Laboratory data

| composition | unit cell, experimental |
|---|---|
| RbPaF6 (orthorhombic) | a = 5.86 Å, b = 11.97 Å, c = 8.04 Å |
| EuSe (Fm-3m, cubic, 298.15 K) | a = 6.194 Å |
| Hf2Zn (I4/mmm, MoSi2 type) | a = 3.25 Å, c = 11.21 Å |
| CdTm2S4 (Fd-3m, spinel) | a = 11.1 Å |